Laboratory data

- ZnO (for Zn): activation energy of diffusion (measured) 3.2 eV
- Cu2S (for Ag): activation energy of diffusion (measured) 0.2 eV
- MoSi2 (polycrystal, for As, 823 to 973 K): activation energy of diffusion (measured) 1.4 eV
- Si (interstitial, for Au): activation energy of diffusion (measured) 0.39 eV
- Si (for B, 1323 to 1623 K): activation energy of diffusion (measured) 3.8 eV
- Sm2O3 (polycrystal, oxygen pressure 0.04 to 0.4 atm, for O, 973 to 1273 K): activation energy of diffusion (measured) 0.93 eV
- GaAs (rapid thermal processing, no As overpressure, for Sn, 1123 to 1273 K): activation energy of diffusion (measured) 2.3 eV
- YBa2Cu3O7 (film, chemical diffusion in molecular oxygen, c-axis oriented film on MgO, approximate, oxygen content variable, for O): activation energy of diffusion (measured) 1.2 eV
- NaCl (intrinsic region, above 650 °C, for Na): activation energy of diffusion (measured) 2 eV
- PbSe (for Ag, 673 to 1123 K): activation energy of diffusion (measured) 0.35 eV
- Kr (solid, for Kr): activation energy of diffusion (measured) 0.22 eV
- Ge (for Ga): activation energy of diffusion (measured) 3 eV
- Li2SO4 (face-centred cubic, for Rb, 863 to 1093 K): activation energy of diffusion (measured) 0.075 eV
- GaAs (undoped semi-insulating, Ga2S3 + GaAs source, for S, 1023 to 1173 K): activation energy of diffusion (measured) 3 eV
- Pt (for H, 573 to 973 K): activation energy of diffusion (measured) 0.26 eV
- SiO2 (amorphous, network diffusion of oxygen, for O): activation energy of diffusion (measured) 3.1 eV